Measured properties

Experiment gives GaBr3(NH3) (powder, 298 K) a density of 3.112 g/cm³.
Experiments find that Ga (given as specific gravity) has a density of 5.904 g/cm³.